composition	static permittivity (experimental)
Sr0.5Ba0.5Nb2O6 (ceramic, tetragonal, at 10 kHz, approximate, sintered at 1400 C, 298 K)	900
BaTiO3 (ceramic, poled ceramic, at ultrasonic frequency, along poling direction, 298 K)	1700
(Na0.5K0.5)0.97La0.01Nb0.95Ta0.05O3 (ceramic, perovskite, at 10 kHz)	815
Be3Al2Si6O18 (beryl, static, in the basal plane)	7.1
SiO2 (quartz, in the basal plane)	4.32
Ge	15.9
KH2PO4 (KDP, low frequency, along c)	20
Sr0.5Ba0.5Nb2O6 (tungsten bronze)	450
Li2SO4(H2O) (0° Y-cut, along b)	10.3
Ba0.54Sr0.46Nb2O6 (doped with 0.5 wt% La2O3, along c, 298 K)	1260
SiO2 (quartz, 90° rotated ST-cut substrate)	4.5
Bi2O3 (film, RF sputtered film)	25
PbZr0.5Ti0.5O3 (film, approximate, large-signal effective value at about 2 V across 400 nm polycrystalline sol-gel film)	1300
Al2O3 (ceramic, 99.5% pure, 3.89 g/cm3, at 1 kHz)	9.9
Y0.3Hf0.85O2.15 (cubic, yttria-stabilized hafnia, 15 mol% Y2O3)	22
CaNdAlO4 (at 10 GHz, in the basal plane, 300 K)	19.6